{"formula": "Os (along c, 600 K)", "source": "measured", "linear thermal expansion coefficient [10⁻⁶/K]": 7.01}
{"formula": "Mn1.2Cr1.8O4 (spinel, mean value)", "source": "measured", "linear thermal expansion coefficient [10⁻⁶/K]": 6.8}
{"formula": "HfN (film, CVD coating on cemented carbide)", "source": "measured", "linear thermal expansion coefficient [10⁻⁶/K]": 6.9}
{"formula": "KMg2Al5Si4O18 (P6/mcc, polycrystal, hexagonal cordierite, average linear, crystallized from glass, 295 to 1073 K)", "source": "measured", "linear thermal expansion coefficient [10⁻⁶/K]": 2.06}
{"formula": "Cu (300 K)", "source": "measured", "linear thermal expansion coefficient [10⁻⁶/K]": 16.12}
{"formula": "HgTe (F-43m, zincblende, 77 K)", "source": "measured", "linear thermal expansion coefficient [10⁻⁶/K]": 2}
{"formula": "LaCrO3 (513 to 1273 K)", "source": "measured", "linear thermal expansion coefficient [10⁻⁶/K]": 9.2}
{"formula": "LuAlO3 (perovskite, approximate literature average, along b)", "source": "measured", "linear thermal expansion coefficient [10⁻⁶/K]": 10}
{"formula": "BeO (ceramic, 99.5% BeO, specific gravity 2.88, 298 to 973 K)", "source": "measured", "linear thermal expansion coefficient [10⁻⁶/K]": 7.8}
{"formula": "Cr2(MoO4)3 (powder, intrinsic, from cell volume, 298 to 1073 K)", "source": "measured", "linear thermal expansion coefficient [10⁻⁶/K]": 1.612}
{"formula": "SiC (ceramic, porosity below 2%, 773 to 1273 K)", "source": "measured", "linear thermal expansion coefficient [10⁻⁶/K]": 5.2}
{"formula": "La0.8Sr0.2CrO3", "source": "measured", "linear thermal expansion coefficient [10⁻⁶/K]": 11.1}
{"formula": "ZnTe", "source": "measured", "linear thermal expansion coefficient [10⁻⁶/K]": 8.3}
{"formula": "CeN", "source": "measured", "linear thermal expansion coefficient [10⁻⁶/K]": 30}
{"formula": "TiO2 (ceramic, 373 to 1273 K)", "source": "measured", "linear thermal expansion coefficient [10⁻⁶/K]": 7.5}
{"formula": "SiC (hexagonal, plateau value between about 400 and 800 K, along a)", "source": "measured", "linear thermal expansion coefficient [10⁻⁶/K]": 4.2}
{"formula": "Y2O3 (polycrystal, cubic, 293 to 473 K)", "source": "measured", "linear thermal expansion coefficient [10⁻⁶/K]": 5.8}
{"formula": "RbBr (Fm-3m, NaCl type)", "source": "measured", "linear thermal expansion coefficient [10⁻⁶/K]": 38.9}
{"formula": "ZrC (273 to 1023 K)", "source": "measured", "linear thermal expansion coefficient [10⁻⁶/K]": 6.32}
{"formula": "TiB2", "source": "measured", "linear thermal expansion coefficient [10⁻⁶/K]": 8}
{"formula": "AgGaSe2 (I-42d, powder, chalcopyrite, along a, 301 K)", "source": "measured", "linear thermal expansion coefficient [10⁻⁶/K]": 16.4}
{"formula": "NbZr(PO4)3 (mean linear coefficient, 73 to 1473 K)", "source": "measured", "linear thermal expansion coefficient [10⁻⁶/K]": -2.07}
{"formula": "NaPO3 (amorphous, glass)", "source": "measured", "linear thermal expansion coefficient [10⁻⁶/K]": 22}
{"formula": "TiB2 (along a, 300 to 1300 K)", "source": "measured", "linear thermal expansion coefficient [10⁻⁶/K]": 7.3}